Reported measurements

By experiment, one obtains for YBa2Cu3O7 (Y-123, sample with double transition, fit for T^2 = 0.16-36 K2, calorimetric) a Debye temperature of 371 K. By experiment, one obtains for Gd (from specific heat at T near half the Debye temperature, calorimetric) a Debye temperature of 160 K. By experiment, one obtains for Pu (calorimetric) a Debye temperature of 206 K. Measurements on InAs (cubic, 300 K) yield a Debye temperature of 248 K. Measurements on Ba6Yb2Al4O15 (ceramic, about 95% dense ceramic, elastic, 298 K) yield a Debye temperature of 383.9 K. Measurements on Al65Cu20Ru15 (icosahedral quasicrystal, Mackay-type, calorimetric) yield a Debye temperature of 500 K. By experiment, one obtains for Cr a Debye temperature of 490 K. Measurements on Hf0.9Y0.2O2.1 (Fm-3m, fluorite, Hill average of measured single-crystal constants, elastic, 298 K) yield a Debye temperature of 453.9 K. By experiment, one obtains for Eu2CuO4 (I4/mmm, ceramic, T', Eu site only, not whole lattice; sintered 1000 C, for Eu) a Debye temperature of 172 K. Measurements on Sn (tetragonal, calorimetric) yield a Debye temperature of 160 K. Measurements on AlSb (F-43m, sphalerite, calculated from elastic data, elastic, 0 K) yield a Debye temperature of 292 K. Measurements on Ir (Debye fit near T = 0.3 theta, calorimetric) yield a Debye temperature of 290 K. Measurements on Ag (film, acoustic phonon characteristic temperature, Bloch-Grüneisen fit with exponent n = 5, resistivity) yield a Debye temperature of 195 K. Measurements on Li (Debye fit where cv is half the Dulong-Petit value, calorimetric) yield a Debye temperature of 400 K. Measurements on As (from specific heat at T near half the Debye temperature, calorimetric) yield a Debye temperature of 275 K. By experiment, one obtains for K (representative value) a Debye temperature of 99.5 K. Measurements on Mg (from heat capacity near T = half theta, calorimetric) yield a Debye temperature of 330 K. Measurements on W yield a Debye temperature of 405 K. By experiment, one obtains for Si5.97Al0.03O0.03N7.97 (β-SiAlON, Eu2+-doped phosphor, calorimetric) a Debye temperature of 901 K. Measurements on Pu (P21/m, α, calorimetric) yield a Debye temperature of 165 K. Measurements on CePt4Ge12 (Im-3, filled skutterudite, calorimetric) yield a Debye temperature of 206 K. Measurements on Na0.18Ca0.82Al1.82Si2.18O8 (anorthite, elastic) yield a Debye temperature of 530 K. By experiment, one obtains for Na0.62WO3 (cubic, Hill average from measured single-crystal constants, elastic, 508 K) a Debye temperature of 591.5 K. Measurements on YbCu2Si2 (polycrystal, from T^3 term at 10-14 K, including 4f electronic contribution, calorimetric) yield a Debye temperature of 334 K.